Measured properties

composition	unit cell (measured)
Nd0.5Ca0.25Sr0.25MnO3 (polycrystal, orthorhombic perovskite)	a = 5.413 Å, b = 7.633 Å, c = 5.413 Å
Rb2CsC60 (Fm-3m, fcc)	a = 14.431 Å
Pr (Im-3m, bcc, high-temperature phase, above 795 C)	a = 4.12 Å
Ca2SiO4 (β, P2_1/n setting, no stabilizer)	a = 5.502 Å, b = 6.745 Å, c = 9.297 Å
Li2TiO3 (Fm-3m, γ, disordered rock salt, metastable at room temperature)	a = 4.15 Å
La1.5Mg0.5Ni7 (P63/mmc, Ce2Ni7 type)	a = 5.037 Å, c = 24.206 Å
Dy0.7Zr0.3Al3 (Pm-3m, AuCu3 type)	a = 4.197 Å
Fe0.998Mn0.002Sb2 (powder, marcasite, 298 K)	a = 5.834 Å, b = 6.54 Å, c = 3.2 Å
Co (hexagonal)	a = 2.506 Å, c = 4.065 Å
Rb2CsCeF7 (cubic, (NH4)3ZrF7 type)	a = 9.666 Å
NaIn (Fd-3m, NaTl type)	a = 7.3 Å
TbPdSn (TiNiSi type)	a = 7.182 Å, b = 4.598 Å, c = 7.916 Å
NdMn2O5 (21 K)	a = 7.53 Å, b = 8.63 Å, c = 5.7 Å
NaB3O5(H2O)2 (ameghinite)	a = 18.454 Å, b = 9.895 Å, c = 6.322 Å
TaFeTe4 (β, after heating to 450 °C, coexisting with α phase)	a = 3.646 Å
RbI	a = 7.34 Å
SmNi2B2C (I4/mmm, 298 K)	a = 3.623 Å
Na2Al2Si3O10(H2O)2 (natrolite)	a = 18.3 Å, b = 18.6 Å, c = 6.57 Å
SmCo2B2 (I4/mmm, 298 K)	c = 9.63 Å
BaNiF4 (BaZnF4 type)	a = 4.153 Å, b = 14.458 Å, c = 5.799 Å
LaCo2B2 (I4/mmm, polycrystal, ThCr2Si2 type)	a = 3.61 Å, c = 10.2 Å
KAlSiO4 (kalsilite)	a = 5.1 Å, c = 8.7 Å
NH4Br (Pm-3m, CsCl type, 291 K)	a = 4.059 Å
Cu5As2 (koutekite, hexagonal)	a = 11.51 Å, c = 14.54 Å
TaFeTe4 (α, after heating to 450 °C, coexisting with β phase)	b = 3.639 Å
ZrRe2 (P63/mmc, C14)	a = 5.26 Å, c = 8.6 Å
SrZnSnSe4 (orthorhombic)	a = 21.698 Å, b = 21.873 Å, c = 13.11 Å
La (hexagonal, 293 K)	a = 3.762 Å
TiNi3 (P63/mmc, D0_24)	a = 5.103 Å, c = 8.272 Å
MoTe2 (β, monoclinic)	b = 3.47 Å, c = 13.83 Å
Bi2O3 (ceramic, β, tetragonal, phase in ZnO varistor, containing dissolved Zn and Sb)	a = 10.93 Å, c = 5.62 Å
NbSe3	b = 3.478 Å, c = 15.626 Å